According to lab measurements, RbI (12 K) has a linear thermal expansion coefficient of 0.9 10⁻⁶/K.
In the laboratory, BeO (ceramic, 99.5% BeO substrate ceramic, 298 to 673 K) shows a linear thermal expansion coefficient of 7.5 10⁻⁶/K.
According to lab measurements, Ba(Fe0.5Ta0.5)O3 has a linear thermal expansion coefficient of 13.19 10⁻⁶/K.
In the laboratory, Fe (polycrystal, 91 to 273 K) shows a linear thermal expansion coefficient of 9.1 10⁻⁶/K.
According to lab measurements, Cu (listed at 100 °C, possibly mean from 0 °C, 373 K) has a linear thermal expansion coefficient of 16.7 10⁻⁶/K.
According to lab measurements, Ca5(PO4)3F (fluorapatite, melt-grown, 5 wt% CaF2 deficient, in the basal plane) has a linear thermal expansion coefficient of 8.5 10⁻⁶/K.
In the laboratory, Al (400 K) shows a linear thermal expansion coefficient of 24.9 10⁻⁶/K.
In the laboratory, Y3Al5O12 (Ia-3d, garnet, Nd-doped, along [100], 273 to 523 K) shows a linear thermal expansion coefficient of 8.2 10⁻⁶/K.
In the laboratory, AlN (ceramic, ribbon sintered at 1820 C, 323 to 673 K) shows a linear thermal expansion coefficient of 4.6 10⁻⁶/K.
According to lab measurements, Ni (773 K) has a linear thermal expansion coefficient of 17.2 10⁻⁶/K.
According to lab measurements, Ag (mean, within about 25-1000 C) has a linear thermal expansion coefficient of 19 10⁻⁶/K.
According to lab measurements, Ga0.8In1.2Se3 (along c, 300 to 1100 K) has a linear thermal expansion coefficient of 38 10⁻⁶/K.
According to lab measurements, UAl3 (273 to 673 K) has a linear thermal expansion coefficient of 15.898 10⁻⁶/K.
According to lab measurements, Ni (1173 K) has a linear thermal expansion coefficient of 16.2 10⁻⁶/K.
According to lab measurements, ZnSe (200 K) has a linear thermal expansion coefficient of 5.86 10⁻⁶/K.
According to lab measurements, Y0.99Nd0.01VO4 (I41/amd, zircon, Nd-doped, nominally 1 at%, along c) has a linear thermal expansion coefficient of 11.37 10⁻⁶/K.
According to lab measurements, La0.85Sr0.15Ga0.9Mg0.1O3 (orthorhombic, along c, 298 to 673 K) has a linear thermal expansion coefficient of 9.83 10⁻⁶/K.
In the laboratory, S (350 K) shows a linear thermal expansion coefficient of 88 10⁻⁶/K.
According to lab measurements, Au0.059Pt0.941 (composition converted from wt%, 673 K) has a linear thermal expansion coefficient of 9.59 10⁻⁶/K.
In the laboratory, Sc shows a linear thermal expansion coefficient of 9 10⁻⁶/K.
In the laboratory, MnO (Fm-3m, NaCl type, mean coefficient on heating, labelled alpha-1000) shows a linear thermal expansion coefficient of 14.1 10⁻⁶/K.
According to lab measurements, FeCr2O4 (chromite, 273 to 1473 K) has a linear thermal expansion coefficient of 8.3 10⁻⁶/K.
According to lab measurements, C (Fd-3m, diamond, 93 to 273 K) has a linear thermal expansion coefficient of 0.4 10⁻⁶/K.
According to lab measurements, Pt (100 K) has a linear thermal expansion coefficient of 6.6 10⁻⁶/K.
In the laboratory, Ni3Al (Pm-3m, L1_2, smoothed values, 500 K) shows a linear thermal expansion coefficient of 13.5 10⁻⁶/K.
In the laboratory, TlAl(SO4)2(H2O)12 (293 to 323 K) shows a linear thermal expansion coefficient of 13.1 10⁻⁶/K.
According to lab measurements, Zr0.8Al0.2V1.8Mo0.2O7 (ceramic, cubic, 425 to 750 K) has a linear thermal expansion coefficient of -2.68 10⁻⁶/K.
In the laboratory, Be (polycrystal, commercial grade I-70A) shows a linear thermal expansion coefficient of 11.4 10⁻⁶/K.
In the laboratory, TiC (cubic) shows a linear thermal expansion coefficient of 7.74 10⁻⁶/K.
According to lab measurements, Lu (P63/mmc, hcp, along c) has a linear thermal expansion coefficient of 16.9 10⁻⁶/K.
According to lab measurements, TiC (bulk value, 293 to 2173 K) has a linear thermal expansion coefficient of 9.5 10⁻⁶/K.
According to lab measurements, Pt (approximate, 1073 K) has a linear thermal expansion coefficient of 11 10⁻⁶/K.